Reported measurements

Task: give the experimental result for NiAl (solid alloy from solid Ni and Al, 298 K).
Answer: formation enthalpy -117.6 kJ/mol

Task: give the experimental result for GaBr3 (298 K).
Answer: formation enthalpy -386.6 kJ/mol

Q: What formation enthalpy has been measured for Ti2O3 (trigonal, 298 K)?
A: -1521 kJ/mol.

Q: What formation enthalpy has been measured for SrUO4 (α, 298.15 K)?
A: -1989.6 kJ/mol.

Q: What formation enthalpy has been measured for InP (298 K)?
A: -75.31 kJ/mol.

Q: What formation enthalpy has been measured for OsO4 (298 K)?
A: -393.9 kJ/mol.

Task: give the experimental result for BaCl2 (Pnma, α, PbCl2 type, 298 K).
Answer: formation enthalpy -859.4 kJ/mol

Q: What formation enthalpy has been measured for MnSiO3 (rhodonite, 298.15 K)?
A: -1319.3 kJ/mol.